Laboratory data

When Al (film, at 650 nm, fresh vacuum-evaporated surface) is measured, the reflectance is 90.3 %.
When Na (at 413 nm, 300 K) is measured, the reflectance is 91 %.
Researchers measured PbS (galena, green light) and found that its reflectance is 43.4 %.
When Bi3Te2S (P-3m1, at 580 nm, sulphotsumoite, R1, lower of two polarised values) is measured, the reflectance is 53.9 %.
Researchers measured PbCu4FeBiS6 (at 480 nm, miharaite, R2 of anisotropic section) and found that its reflectance is 30.3 %.
When FeS (P4/nmm, at 580 nm, mackinawite, R2, higher polarised value, natural mineral, minor Ni) is measured, the reflectance is 46.9 %.
When KFe2S3 (Cmcm, at 640 nm, rasvumite, R1, polished section) is measured, the reflectance is 20.2 %.
When ZnS (P63mc, at 540 nm, wurtzite 2H, natural mineral) is measured, the reflectance is 16.6 %.